Measured properties

formula	bulk modulus (measured) [GPa]
Ce3Bi4Pt3 (extrapolated to 0 K, approximate)	95